Experimental results

As measured, Co (β (fcc)) is found to have a melting point of 1495 °C.
As measured, ZrC (cubic) is found to have a melting point of 3400 °C.
Mn2SiO4 was studied experimentally, and its melting point equals 1345 °C.
Te (hexagonal) was studied experimentally, and its melting point equals 453 °C.
As measured, HfC0.95 (cubic, congruent, maximum of the system) is found to have a melting point of 3950 °C.
As measured, WC (hexagonal, approximate) is found to have a melting point of 2785 °C.
Pr2O3 was studied experimentally, and its melting point equals 2300 °C.
SiO2 (cristobalite) was studied experimentally, and its melting point equals 1734 °C.
As measured, Co (fcc) is found to have a melting point of 1495 °C.
As measured, Al2O3 (ceramic) is found to have a melting point of 2050 °C.
LiCl was studied experimentally, and its melting point equals 606 °C.
As measured, ScCl3 is found to have a melting point of 966 °C.
As measured, K2Cd(CN)4 is found to have a melting point of 450 °C.
Tl2TeCl6 was studied experimentally, and its melting point equals 457 °C.
Na2HPO4(H2O)12 (incongruent) was studied experimentally, and its melting point equals 34.6 °C.
As measured, Dy(BrO3)3(H2O)9 is found to have a melting point of 75 °C.
As measured, MoF6 is found to have a melting point of 17.6 °C.
Cu2CdGeS4 (reported as congruent) was studied experimentally, and its melting point equals 1021 °C.
K2CaSiO4 (hexagonal) was studied experimentally, and its melting point equals 1630 °C.
Se (hexagonal-rhombohedral) was studied experimentally, and its melting point equals 217 °C.
As measured, Bi12TiO20 (ceramic, incongruent) is found to have a melting point of 855 °C.
Cs2CdCl4 was studied experimentally, and its melting point equals 473 °C.
SmI2 was studied experimentally, and its melting point equals 527 °C.
Li2O was studied experimentally, and its melting point equals 1453 °C.
As measured, Pt2Ge (congruent) is found to have a melting point of 800 °C.
Ni3In (after solid-state transition near 850 C) was studied experimentally, and its melting point equals 910 °C.
TiC (cubic) was studied experimentally, and its melting point equals 3200 °C.
Ag4SSeSn2Te2 (congruent) was studied experimentally, and its melting point equals 615 °C.
OsF6 was studied experimentally, and its melting point equals 33.2 °C.
As measured, Pt2Si (β) is found to have a melting point of 1100 °C.
PbBr2 was studied experimentally, and its melting point equals 376 °C.
Co3Si (incongruent) was studied experimentally, and its melting point equals 1214 °C.